{"formula": "FeSO4 (Fe 2p, species identified in polymer transfer film, for Fe)", "source": "experimental", "core-level binding energy [eV]": 712.1}
{"formula": "TiO2 ((110) face, O 1s, for O)", "source": "experimental", "core-level binding energy [eV]": 530}
{"formula": "Zn0.9Co0.1O (film, Co 2p1/2, nominal composition, sputtered at 30 W, C 1s at 285 eV, for Co)", "source": "experimental", "core-level binding energy [eV]": 797.24}
{"formula": "KBr (3s, for Br)", "source": "experimental", "core-level binding energy [eV]": 256.1}